Ar (solid, latent heat of vaporization of the solid, 0 K) | measured | cohesive energy 0.08 eV per atom
WO2.96 (monoclinic, 0 K) | measured | cohesive energy 6.3 eV per atom
Ti | measured | cohesive energy 4.9 eV per atom
SbBr3 | measured | cohesive energy 2.2 eV per atom
Nb2C (hexagonal, atomization energy from thermochemical data at 298 K, 298 K) | measured | cohesive energy 8.1 eV per atom
I2 (atomisation enthalpy at 298 K, 298 K) | measured | cohesive energy 1.1 eV per atom
Ru (P63/mmc, hcp, 0 K) | measured | cohesive energy 6.6 eV per atom
Cr (heat of sublimation at 25 C, 298 K) | measured | cohesive energy 3.9 eV per atom